When UBe13 (polycrystal, 4 to 300 K) is measured, the Poisson's ratio is 0.05. When Ni (polycrystal, nanocrystalline electrodeposit, grain size 167 nm) is measured, the Poisson's ratio is 0.3211. When ScH1.99 (298 K) is measured, the Poisson's ratio is 0.261. When H2O (ice, 257 K) is measured, the Poisson's ratio is 0.32. Researchers measured SiO2 (polycrystal, density 2630 kg/m3) and found that its Poisson's ratio is 0.08. When Al2O3 (ceramic, 99.9% pure, sintered) is measured, the Poisson's ratio is 0.22. When C (Fd-3m, diamond, from compliance ratio S12/S11) is measured, the Poisson's ratio is 0.1. Researchers measured Si (film, polysilicon, 3.5 um thick, mean of all production runs) and found that its Poisson's ratio is 0.22.